Laboratory data

formula, source, unit cell
TiN (cubic), experimental, a = 4.25 Å
"Cs2NaPrCl6 (Fm-3m, cubic elpasolite, 300 K)", experimental, a = 10.912 Å
"Co (Fm-3m, fcc (α), 1276 K)", experimental, a = 3.59 Å
"Tl2Ba2CaCu2O8 (Tl-2212, self-flux grown, nominal oxygen content)", experimental, c = 29.32 Å
Ba2CrUO6 (cubic ordered perovskite), experimental, a = 8.297 Å
"P4Se3 (α, 265 K)", experimental, "a = 11.788 Å, b = 9.72 Å, c = 26.254 Å"
"UCo2 (Fd-3m, MgCu2 type)", experimental, a = 6.99 Å
K3Dy(PO4)2 (296 K), experimental, "a = 7.399 Å, b = 5.614 Å, c = 9.394 Å"
"YB66 (Fm-3c, cubic)", experimental, a = 23.44 Å
MgSe (hexagonal), experimental, "a = 4.145 Å, c = 6.723 Å"
"Cr2N (ε, hexagonal)", experimental, "a = 4.8 Å, c = 4.47 Å"
"Bi2La2Ti3O12 (I4/mmm, Aurivillius n=3)", experimental, "a = 3.823 Å, c = 32.937 Å"
Ca3Co4O9, experimental, "a = 4.825 Å, c = 10.862 Å"
Li3As (hexagonal), experimental, "a = 4.396 Å, c = 7.826 Å"
"Cu8GeS6 (β, cubic)", experimental, a = 9.935 Å
PuH3 (hexagonal), experimental, "a = 3.78 Å, c = 6.76 Å"
"SbI3 (R-3, BiI3 type)", experimental, c = 20.9 Å
"Mo3Mn78Si19 (R-3, R-phase, approximate composition, hexagonal axes)", experimental, "a = 10.85 Å, c = 19.18 Å"
"Ti5Rh4Mo (Pm-3m, CsCl type)", experimental, a = 3.1 Å
NiBi (hexagonal), experimental, "a = 4.078 Å, c = 5.371 Å"
"Rb3UF7 (Fm-3m, cubic)", experimental, a = 9.567 Å
Co(NH3)5(H2O)I3, experimental, a = 10.84 Å
YFeO3 (distorted perovskite), experimental, "a = 5.283 Å, b = 5.592 Å, c = 7.603 Å"
"Lu1.5Sm1.5Fe5O12 (Ia-3d, film, garnet, unstrained film value, LPE epitaxial film)", experimental, a = 12.402 Å